Laboratory data

According to lab measurements, Y (atomization enthalpy at 298 K, not 0 K, 298 K) has a cohesive energy of 425 kJ/mol.